Measured properties

K0.66Sn4.82Bi11.18Se22 | lab-measured | unit cell a = 15.777 Å, b = 4.167 Å, c = 17.358 Å